composition, source, linear thermal expansion coefficient [10⁻⁶/K]
"Ce (polycrystal, γ, 298 K)", lab-measured, 6.3
Fe (293 K), lab-measured, 11.65
"ZrSiO4 (I41/amd, zircon, mean linear coefficient, 273 to 1273 K)", lab-measured, 4.2
"H2O (ice I, in the basal plane, 93 to 113 K)", lab-measured, 14